{"formula": "BeO (ceramic, α, 99.5% pure, density 2.90 g/cm3, 298 to 773 K)", "source": "measured", "linear thermal expansion coefficient [10⁻⁶/K]": 7.7}
{"formula": "VB2 (P6/mmm)", "source": "measured", "linear thermal expansion coefficient [10⁻⁶/K]": 7.6}
{"formula": "Th (Fm-3m, fcc, 293 K)", "source": "measured", "linear thermal expansion coefficient [10⁻⁶/K]": 12}
{"formula": "LiAlSi2O6 (mean, 293 to 973 K)", "source": "measured", "linear thermal expansion coefficient [10⁻⁶/K]": 1}
{"formula": "SiO2 (amorphous, fused silica, mean near room temperature)", "source": "measured", "linear thermal expansion coefficient [10⁻⁶/K]": 0.5}
{"formula": "Zn (along a, 200 K)", "source": "measured", "linear thermal expansion coefficient [10⁻⁶/K]": 10}
{"formula": "Bi2Pt (α, 500 K)", "source": "measured", "linear thermal expansion coefficient [10⁻⁶/K]": 13}
{"formula": "LiLuF4 (I41/a, scheelite, along c, 300 K)", "source": "measured", "linear thermal expansion coefficient [10⁻⁶/K]": 11}
{"formula": "Si3N4 (ceramic, mean coefficient)", "source": "measured", "linear thermal expansion coefficient [10⁻⁶/K]": 2.4}
{"formula": "Sc (673 K)", "source": "measured", "linear thermal expansion coefficient [10⁻⁶/K]": 11}
{"formula": "LaGe (above polymorphic transformation, 773 to 1173 K)", "source": "measured", "linear thermal expansion coefficient [10⁻⁶/K]": 7.5}
{"formula": "Al (only 400 C given, may be mean up to it, 673 K)", "source": "measured", "linear thermal expansion coefficient [10⁻⁶/K]": 26}
{"formula": "La0.9Sr0.1Ga0.8Ni0.2O3 (perovskite, 573 to 973 K)", "source": "measured", "linear thermal expansion coefficient [10⁻⁶/K]": 13}
{"formula": "MgTi1.6Zr0.4O5 (pseudobrookite, Cmcm setting, along c, 293 to 793 K)", "source": "measured", "linear thermal expansion coefficient [10⁻⁶/K]": 14}
{"formula": "ThCl4 (293 to 423 K)", "source": "measured", "linear thermal expansion coefficient [10⁻⁶/K]": 30}
{"formula": "KF", "source": "measured", "linear thermal expansion coefficient [10⁻⁶/K]": 31}
{"formula": "Ag0.964Sb0.036 (well-annealed alloy, 4 wt% Sb, provisional, 650 K)", "source": "measured", "linear thermal expansion coefficient [10⁻⁶/K]": 22}
{"formula": "Se (amorphous, 313 K)", "source": "measured", "linear thermal expansion coefficient [10⁻⁶/K]": 37}
{"formula": "Bi (93 to 288 K)", "source": "measured", "linear thermal expansion coefficient [10⁻⁶/K]": 13}
{"formula": "Al2O3 (ceramic, 99.5% pure, under 1% porosity, 298 to 973 K)", "source": "measured", "linear thermal expansion coefficient [10⁻⁶/K]": 7.7}
{"formula": "Cr", "source": "measured", "linear thermal expansion coefficient [10⁻⁶/K]": 6.3}
{"formula": "Er2W3O12 (orthorhombic, along c, 473 to 1073 K)", "source": "measured", "linear thermal expansion coefficient [10⁻⁶/K]": -6.7}
{"formula": "CdSnAs2 (along c, 300 K)", "source": "measured", "linear thermal expansion coefficient [10⁻⁶/K]": 4.5}
{"formula": "SrF2", "source": "measured", "linear thermal expansion coefficient [10⁻⁶/K]": 16}